As measured, GaAs (at 1150 nm, main component) is found to have a Pockels coefficient of 1.4 pm/V.
LiNbO3 (R3c, at 633 nm, lithium niobate type, r33, clamped) was studied experimentally, and its Pockels coefficient equals 31 pm/V.
LiNbO3 (at 633 nm, r22, unclamped, absolute value, congruent, 0.625 mol% ZrO2, 298 K) was studied experimentally, and its Pockels coefficient equals 6.1 pm/V.
LiNbO3 (at 633 nm, r22, low frequency (unclamped)) was studied experimentally, and its Pockels coefficient equals 7 pm/V.
Sr0.6Ba0.4Nb2O6 (film, at 633 nm, r33, unclamped, low-frequency modulation) was studied experimentally, and its Pockels coefficient equals 39 pm/V.
As measured, LiNbO3 (at 1150 nm, effective rc, unclamped) is found to have a Pockels coefficient of 19 pm/V.
LiNbO3 (at 633 nm, r51, low frequency, unclamped) was studied experimentally, and its Pockels coefficient equals 33 pm/V.
As measured, LiNbO3 (trigonal, r33, 5% Mg-doped) is found to have a Pockels coefficient of 36 pm/V.